Values from experiment

| compound | zone-centre LO phonon [cm⁻¹], measured |
|---|---|
| Si | 520 |
| CaO (Fm-3m, NaCl type) | 577 |
| CdS (P63mc, wurtzite, E1 (E perpendicular to c)) | 305 |
| CdSe (P63mc, wurtzite) | 217 |
| GaAs | 293 |
| ZnO (P63mc, wurtzite, A1, bulk sample) | 574 |
| Pb0.8Sn0.2Te (Fm-3m, NaCl type, 300 K) | 120 |
| CdSe | 210 |